Values from experiment

Measurements on Al2O3 (amorphous, film, effective value, Zn-implanted amorphous layer, 6e16 Zn/cm2, for Zn, 1073 K) yield a diffusion coefficient of 1.6e-15 cm²/s.
Measurements on Ag (for Ag, 1033 K) yield a diffusion coefficient of 1.6e-10 cm²/s.
By experiment, one obtains for Ag0.5Au0.5 (self-diffusion (tracer) coefficient in the alloy, for Ag, 1273 K) a diffusion coefficient of 8.2e-09 cm²/s.
By experiment, one obtains for La0.80Sr0.20CoO3 (perovskite, tracer D*, pO2 1 atm, for O, 1273 K) a diffusion coefficient of 9.01e-08 cm²/s.
By experiment, one obtains for Si (amorphous, film, hydrogenated a-Si:H, glow discharge deposited, for K, 673 K) a diffusion coefficient of 1e-18 cm²/s.
Measurements on Fe (α, for C, 573 K) yield a diffusion coefficient of 4.3e-10 cm²/s.
Measurements on Sn (I41/amd, β, for Sn, along a, 496.3 K) yield a diffusion coefficient of 9.29e-11 cm²/s.
Measurements on Si (interstitial Fe, literature value, for Fe, 673 K) yield a diffusion coefficient of 9.6e-09 cm²/s.